- LiI (Fm-3m, NaCl type, adiabatic, 298 K): elastic constant C11 (experimental) 28.5 GPa
- RbCl (295.75 K): elastic constant C11 (experimental) 37.4 GPa
- Ir (Fm-3m, fcc, adiabatic, 298 K): elastic constant C11 (experimental) 600 GPa
- Ni (Fm-3m, fcc, adiabatic, 300 K): elastic constant C11 (experimental) 250.8 GPa
- O2 (γ, 54 K): elastic constant C11 (experimental) 2.6 GPa
- Cr: elastic constant C11 (experimental) 348 GPa
- Y (hexagonal, adiabatic, 298 K): elastic constant C11 (experimental) 77.9 GPa
- Ge (adiabatic, 298 K): elastic constant C11 (experimental) 128.5 GPa
- Ti0.62V0.38 (Im-3m, bcc, 300 K): elastic constant C11 (experimental) 148.6 GPa
- Mo (Im-3m, bcc, 300 K): elastic constant C11 (experimental) 466.1 GPa
- Ti0.9064Cr0.0936 (β, brine quenched, 298 K): elastic constant C11 (experimental) 133.1 GPa
- SiO2 (quartz): elastic constant C11 (experimental) 86.6 GPa
- MgO (Fm-3m, periclase, 573 K): elastic constant C11 (experimental) 276.2 GPa
- Zr (hexagonal, 298 K): elastic constant C11 (experimental) 144 GPa
- Be (hexagonal, 225 K): elastic constant C11 (experimental) 296.4 GPa
- Sn (I41/amd, β (white tin), tetragonal, adiabatic, 301 K): elastic constant C11 (experimental) 72 GPa